Measurements on Na2SO4(H2O)10 yield a density of 1.48 g/cm³. By experiment, one obtains for Bi2Te3 (R-3m, tetradymite, solid at the melting point, 858 K) a density of 7.5 g/cm³. Measurements on KInSnS4 (trigonal, calculated from X-ray cell) yield a density of 3.4399 g/cm³. Measurements on Pb2Cl3(OH) (penfieldite, X-ray density from lattice constants) yield a density of 6 g/cm³.